[lab-measured] Ni2MnGa (commercial magnetic shape memory alloy, nominal composition, along [001]): Young's modulus = 20 GPa
[lab-measured] Li2Si2O5 (amorphous): Young's modulus = 81.1 GPa
[lab-measured] Al2TiO5 (ceramic, mean over range, likely microcracked ceramic, 300 to 1260 K): Young's modulus = 18 GPa
[lab-measured] Al2O3 (ceramic, approximate value): Young's modulus = 370 GPa
[lab-measured] ZnSe: Young's modulus = 75.4 GPa
[lab-measured] SiC (whisker, along whisker axis, approximate): Young's modulus = 482 GPa
[lab-measured] Cu: Young's modulus = 138 GPa
[lab-measured] C60 (Fm-3m, fcc, 298 K): Young's modulus = 9.8 GPa
[lab-measured] W (along [100]): Young's modulus = 384.6 GPa
[lab-measured] Si (polycrystal, 300 K): Young's modulus = 162.4 GPa
[lab-measured] HfN (fcc): Young's modulus = 530 GPa
[lab-measured] Hf (533 K): Young's modulus = 105.91 GPa
[lab-measured] Al0.1CoCrFeNi (polycrystal, fcc, cold-rolled 50%, textured, along sheet normal direction): Young's modulus = 172.53 GPa
[lab-measured] Tc (hcp): Young's modulus = 322 GPa
[lab-measured] Al2O3 (ceramic, 99.6% pure, 3.88 g/cm3): Young's modulus = 370 GPa
[lab-measured] ZrAl3 (phase of the measured sample not explicitly stated): Young's modulus = 196 GPa